Laboratory data

formula	bond length (experimental) [Å]
Mg4Zn7 (C2/m, shortest, for Zn-Zn)	2.58
(H3O)2TcBr6 (for Tc-Br)	2.506